Measured properties

formula	cohesive energy (measured) [kJ/mol]
Nb (atomization enthalpy of standard state, 298 K)	721.3
Mg (standard enthalpy of atomisation, 298 K)	147.7
B (enthalpy of atomization at 298 K, 298 K)	562.7
LaSb	913
Ni (atomization enthalpy of standard state, 298 K)	430.1
Sm (atomization enthalpy at 298 K, 298 K)	206.7
Na (standard atomisation enthalpy, 298 K)	108
C (heat of atomization at 25 C, 298 K)	717
Nb (enthalpy of atomization to monatomic gas at 298 K, 298 K)	722.6
Cu (enthalpy of atomisation at 298 K, 298 K)	336.8
Sr (standard enthalpy of atomization, 298 K)	164.4
Ga (standard enthalpy of atomisation at 298.15 K, 298 K)	277